Values from experiment

composition & method & melting point [°C] \\
\hline
Th7S12 (Th7S12 type) & experiment & 1770 \\
WO3 (triclinic) & experiment & 1470 \\
ZnGd4S7 (incongruent) & experiment & 1680 \\
CaCl2(H2O)6 & experiment & 27 \\
Nb2N (hexagonal close-packed) & experiment & 2400 \\
Mg2Sn & experiment & 780 \\
Al2O3 (ceramic, 99.9% alumina) & experiment & 2050 \\
LaI3 & experiment & 768 \\